Laboratory data

[measured] SrTiO3 (at 600 nm): refractive index = 2.4028
[measured] PbTe (film, in the infrared): refractive index = 5.5
[measured] Th(NO3)4(H2O)5 (at 589 nm, middle principal value): refractive index = 1.528
[measured] Na4Al3Si3O12Cl (at 589 nm, sodalite, natural): refractive index = 1.4834
[measured] (NH4)AlSi3O8(H2O)0.5 (at 589 nm, buddingtonite, middle principal value): refractive index = 1.531
[measured] CsBr (at 589 nm, cubic, 298 K): refractive index = 1.6984
[measured] GaAs (at 870 nm, at band gap wavelength): refractive index = 3.65
[measured] Fe5(PO4)4(OH)2(H2O)2 (at 589 nm, giniite): refractive index = 1.803